- GaAs (direct, 300 K): band gap (lab-measured) 1.42 eV
- As2Se3 (amorphous): band gap (lab-measured) 1.8 eV
- RbCl (Fm-3m, NaCl structure): band gap (lab-measured) 8.35 eV
- SrTa2O6 (powder): band gap (lab-measured) 4.4 eV
- AlN: band gap (lab-measured) 6.13 eV
- Al2SiO5 (P-1, kyanite, normal-incidence specular reflectance, 300 K): band gap (lab-measured) 9.4 eV
- CdTe (F-43m, zincblende, E(Γ6) - E(Γ8), 4.2 K): band gap (lab-measured) 1.6 eV
- SnS (optical absorption, 77 K): band gap (lab-measured) 1.11 eV
- ZnSe (298 K): band gap (lab-measured) 2.71 eV
- ZnO (P63mc, film, wurtzite, Al-doped, Al/Zn = 0.02, sputtered at 5 mTorr Ne, approximate, O K-edge XAS-XES): band gap (lab-measured) 3.3 eV
- Mg0.61Zn0.39O (Fm-3m, film, rock salt, 298 K): band gap (lab-measured) 5.7 eV
- GaP (300 K): band gap (lab-measured) 2.24 eV
- CdSe (film, PL main peak, CdCl2-treated, photoluminescence): band gap (lab-measured) 1.72 eV
- Cu2Zn0.5Cd0.5SnS4: band gap (lab-measured) 1.36 eV
- ZnGeP2 (I-42d, chalcopyrite): band gap (lab-measured) 2.1 eV
- Ge8Sb2Te6Se5 (amorphous): band gap (lab-measured) 0.89 eV
- ZnS (P63mc, wurtzite, direct, E0 peak in absorption index, E perpendicular to c, Kramers-Kronig of reflectivity, 298 K): band gap (lab-measured) 3.78 eV
- MgTe (approximate): band gap (lab-measured) 3.5 eV
- SiC (P63mc, 2H, excitonic gap, 4 K): band gap (lab-measured) 3.33 eV
- NiO (p-type): band gap (lab-measured) 3.85 eV
- Si (approximate, rounded value): band gap (lab-measured) 1.1 eV
- Na0.5Bi2.5Nb2O9 (film, undoped, approximate): band gap (lab-measured) 3.2 eV
- GaN (film, hexagonal, direct, on sapphire, photoreflectance, 298 K): band gap (lab-measured) 3.4 eV
- BN (cubic, indirect, derived from free exciton emission, cathodoluminescence): band gap (lab-measured) 6.17 eV
- (In0.25Ga0.75)2O3 (film): band gap (lab-measured) 4.55 eV
- CdIn2Te4 (indirect, unpolarized, optical absorption, 293 K): band gap (lab-measured) 1.15 eV
- C (indirect, 0 K): band gap (lab-measured) 5.51 eV
- In0.52Al0.48As (direct, 300 K): band gap (lab-measured) 1.49 eV
- BiS0.4Se0.6I: band gap (lab-measured) 1.48 eV
- CuInTe2 (I-42d, chalcopyrite): band gap (lab-measured) 1.01 eV
- PbSe (Fm-3m, NaCl type, 0 K): band gap (lab-measured) 0.15 eV
- GaAs (F-43m, zincblende, 300 K): band gap (lab-measured) 1.43 eV